Measured properties

formula	bond length (measured) [Å]
S2Br2 (oS16, molecular solid, for S-Br)	2.24
CaC2 (tetragonal CaC2 (I), for C-C)	1.2
SiC (F-43m, zincblende, for Si-C)	1.9
MnO2 (Pnma, ramsdellite, planar oxygen, one bond, for Mn-O)	1.91
CeNiSi2 (Cmcm, CeNiSi2 type, for Si-Si)	2.484
Cd(Hg2)2Hg3O4(CrO4)2 (P-1, Hg1-O4, mercuric site, for Hg-O)	2.002
SiO2 (P42/mnm, stishovite, average Si-O distance, six-coordinated Si, for Si-O)	1.78
LaB2C2 (P-42c, powder, tetragonal, for B-C)	1.628